- Cr2O3 (for Fe, 1173 to 1373 K): diffusion prefactor D0 (lab-measured) 4.95e-06 cm²/s
- Cu (polycrystal, for Ni, 1053 to 1310 K): diffusion prefactor D0 (lab-measured) 1.95 cm²/s